Measured properties

composition, source, unit cell
"DyCo4B (P6/mmm, CeCo4B type, 298 K)", measured, a = 4.987 Å
"DyMn2 (Fd-3m, MgCu2 type)", measured, a = 7.573 Å
"VH2 (Fm-3m, CaF2 type)", measured, a = 4.275 Å
"KCl (doped with Mn, annealed at 240 C and quenched, traces of K-Mn chloride precipitate, 298 K)", measured, a = 6.291 Å